Band gap
- LiIO₃: 4.37 eV
- Lu₂O₂Bi: 0 eV